| compound | Curie temperature [K], lab-measured |
|---|---|
| Li0.5Fe2.5O4 (Fd-3m, spinel) | 893 |
| Fe3Ge (Pm-3m, ε' (L12), minor phase in Fe-27 at.% Ge alloy) | 750 |
| PrNi | 22 |
| Mn4FeGe3 (P63/mcm, D8_8 hexagonal) | 330 |
| Sr2Fe0.95V0.05MoO6 (polycrystal, in 0.05 T; partial B-site antisite disorder) | 385 |
| La0.35Pr0.35Sr0.3MnO3 (film, perovskite, approximate value, epitaxial film) | 300 |
| La0.67Ca0.33MnO3 (film, thick film on YSZ, sintered 1400 C in air, 1 T field) | 263 |
| LaOCoAs (approximate value) | 56 |